Values from experiment

| compound | bond length [Å], experimental |
|---|---|
| YBa2Cu3O6.96 (Pmmm, powder, orthorhombic, Cu1-O4 bond, for Cu-O, 296 K) | 1.8 |
| CsI3 (longer bond of asymmetric I3- anion, for I-I) | 3 |
| HF (solid, hydrogen-bonded F-H...F distance in zigzag chains, for F-F) | 2.5 |
| P (black phosphorus, in-plane bond within a puckered layer, for P-P) | 2.2 |